Reported measurements

In the laboratory, Tm (polycrystal, 150 K) shows a thermal conductivity of 15 W/(m K).